composition	unit cell (experimental)
Ca2SiO4 (powder, γ (calico-olivine))	a = 5.08 Å, b = 11.22 Å, c = 6.76 Å
TiU2 (hexagonal)	a = 4.84 Å, c = 2.85 Å
YBa2Cu3O6.9 (ceramic, orthorhombic perovskite, 298 K)	a = 3.82 Å, b = 3.9 Å, c = 11.7 Å
MoN0.65 (film, cubic, oriented on MgO, grown at 40 mTorr)	a = 4.24 Å
(NH4)2CuCl4(H2O)2 (tetragonal)	a = 7.58 Å, c = 7.96 Å
CuMnF6 (monoclinic)	a = 8.57 Å, b = 4.85 Å, c = 13.46 Å
LaBO3 (aragonite)	a = 5.87 Å, b = 8.26 Å, c = 5.11 Å
Mn (Im-3m, δ, A2 (bcc), phase stable above 1138 C)	a = 3.08 Å
Li2CoSiO4 (Pmnb)	a = 6.2 Å, b = 10.72 Å, c = 5.03 Å
Nd (P63/mmc, double hcp, 293 K)	a = 3.66 Å, c = 11.81 Å
LaCd (bcc)	a = 3.9 Å
SiO2 (P41212, α-cristobalite)	a = 4.97 Å, c = 6.92 Å